Laboratory data

As measured, In0.53Ga0.47As (acceptor, for Fe) is found to have a defect level below the conduction band of 370 meV. As measured, SiC (P63mc, 6H, donor, cubic site, for P) is found to have a defect level below the conduction band of 110 meV. As measured, GaP (donor on P site, excited 1s(E) state, not the ground state, for O) is found to have a defect level below the conduction band of 58 meV. As measured, Si (film, electron trap activation energy, MBE layer, for Ta) is found to have a defect level below the conduction band of 500 meV. AlN (film, donor, Si-doped, donor concentration 4.1e18 cm-3, for Si) was studied experimentally, and its defect level below the conduction band equals 254 meV. SiC (P63mc, 6H, donor, cubic site c1, for N) was studied experimentally, and its defect level below the conduction band equals 137.6 meV. GaN (wurtzite, donor, Ga site, corrected for nonlinear low-field behaviour, for Si) was studied experimentally, and its defect level below the conduction band equals 30.4 meV. Si (donor, 1s(A1) ground state, for As) was studied experimentally, and its defect level below the conduction band equals 53.51 meV. As measured, GaP (for S) is found to have a defect level below the conduction band of 104 meV. InP (acceptor, charge state assignment disputed, for Yb) was studied experimentally, and its defect level below the conduction band equals 30 meV. SiC (R3m, 15R, donor, second shallowest site, for N) was studied experimentally, and its defect level below the conduction band equals 59.6 meV. ZnO (donor, for Ga) was studied experimentally, and its defect level below the conduction band equals 55 meV.